CuIn0.95Ga0.05Se2 (film, chalcopyrite, 2p, C1s reference at 284.7 eV, after argon ion etching, for Cu) | lab-measured | core-level binding energy 932.7 eV
Se (Se 3d (3/2, 5/2 unresolved), for Se) | lab-measured | core-level binding energy 54.8 eV